The band gap is 0 eV for LaOs4Sb12 and 0.2 eV for Sb2Os.